Experimental results

CsI (73 K) by measurement -> linear thermal expansion coefficient 37.1 10⁻⁶/K
WC by measurement -> linear thermal expansion coefficient 4.7 10⁻⁶/K
NaI (Fm-3m, NaCl structure, 290 K) by measurement -> linear thermal expansion coefficient 45.5 10⁻⁶/K
La0.6Sr0.2Co0.2Fe0.8O3 (perovskite, A-site deficient, oxygen content 3-δ, 973 K) by measurement -> linear thermal expansion coefficient 13.8 10⁻⁶/K
Al2O3 (α, along c, 273 to 600 K) by measurement -> linear thermal expansion coefficient 7.31 10⁻⁶/K
Pt (283 K) by measurement -> linear thermal expansion coefficient 8.92 10⁻⁶/K
NaF (Fm-3m, NaCl type) by measurement -> linear thermal expansion coefficient 39 10⁻⁶/K
TlCl (cubic) by measurement -> linear thermal expansion coefficient 54.57 10⁻⁶/K